Measured properties

| composition | core-level binding energy [eV], experimental |
|---|---|
| W (5s1/2, for W) | 77 |
| Cd (Cd 3d5/2, sputter-cleaned, for Cd) | 404.9 |
| Zn0.9Co0.1O (film, Co 2p3/2, nominal composition, sputtered at 120 W, C 1s at 285 eV, for Co) | 781.47 |
| Si2N2O (powder, 1s, for O) | 532 |
| Cs (O2, for Cs) | 13 |
| WO3 (powder, monoclinic, 4f7/2, W6+, for W) | 35.9 |
| ZnCO3 (R-3c, smithsonite, 1s, carbonate component, for C) | 289.6 |
| I (3s, from valence band top, for I) | 1072 |
| Gd (4s, for Gd) | 376 |
| Tl (4p1/2, for Tl) | 721 |
| Tb (5s, multiplet split, for Tb) | 45.6 |
| LiNbO3 (Mo 3d3/2, Mo5+ dopant; 0.5 mol% Mo, 7.2 mol% Zn codoped, for Mo) | 234.5 |
| YBa2Cu3O7 (5p, unresolved spin-orbit doublet, relative to Fermi level, for Ba) | 14 |
| K2TiF6 (F 1s, for F) | 685.1 |
| Si32.1C12.8N55.1 (film, 1s, component tentatively assigned to C=N, mixed crystalline and amorphous film, for C) | 285.8 |
| MgO (O 1s, for O) | 531 |
| Al2O3 (Al 2p, oxide at Al/polymer interface, for Al) | 74.95 |
| Cu2O (O 1s, oxide layer on Cu foil in methanol-oxygen gas, for O, 673 K) | 530.3 |
| Nb (2s, for Nb) | 2695 |
| GaAs (Ga 2p3/2, sulfidation-treated surface, deconvoluted Ga-As component, for Ga) | 1117.8 |
| Sn (M5 (3d5/2), for Sn) | 485 |
| SnO2 (film, 3d5/2, electron-beam evaporated film, for Sn) | 486.7 |
| Cu (film, 3p, higher-energy peak of doublet, after 20 s sputtering, for Cu) | 77.5 |
| Cd (4d3/2, for Cd) | 11.15 |
| Pb0.98Ga0.02Te (2p1/2, Ga+ component, for Ga) | 1145.7 |
| Re (5p1/2, for Re) | 46 |
| Sm2SrAl2O7 (powder, 1s, Sm-O component, for O) | 529.5 |
| ZnO (film, 2p3/2, for Zn) | 1022 |
| Ba0.9Ce0.1Mn0.7Cu0.3O3 (O 1s, lattice oxygen component, nominal composition, for O) | 528.8 |
| Mn2O3 (α, Mn 2p3/2, for Mn) | 641.9 |
| K2PdCl4 (3d5/2, for Pd) | 338.4 |
| Zn0.35Ni0.65O (Fm-3m, film, NaCl structure, O 1s, sputtered film on quartz, C 1s at 284.8 eV, for O) | 529.7 |